By experiment, one obtains for Ag2SO4(NH3)4 (P-421c, 293 K) an elastic constant C11 of 34.09 GPa.

By experiment, one obtains for LaNi5 (hexagonal) an elastic constant C11 of 190 GPa.

By experiment, one obtains for MgO (adiabatic, 298 K) an elastic constant C11 of 297.1 GPa.

By experiment, one obtains for SiO2 (α-quartz, 298 K) an elastic constant C11 of 86.6 GPa.